Measured properties

According to lab measurements, Mg1.0667Fe1.9V0.0333O4 (Fd-3m, ceramic, spinel, slowly cooled at 10 C/h, 0 K) has a saturation moment per atom of 0.187 μB.